Experimental results

- ZnS (at 12000 nm): refractive index (lab-measured) 2.1709
- Fe2O3 (at 589 nm, hexagonal, in the basal plane): refractive index (lab-measured) 3.22
- NH2SO3H (Pbca, at 546.1 nm, middle principal value): refractive index (lab-measured) 1.563
- Zn2SiO4 (R-3, at 589 nm, willemite, along c): refractive index (lab-measured) 1.723
- SiO2 (at 589 nm, coesite, single listed index): refractive index (lab-measured) 1.59
- FeSiO3 (at 589 nm, orthoferrosilite, least principal value): refractive index (lab-measured) 1.768
- KI (long-wavelength electronic limit n_inf, extrapolated): refractive index (lab-measured) 1.629
- TlHSO4 (at 589 nm, β, middle principal value): refractive index (lab-measured) 1.679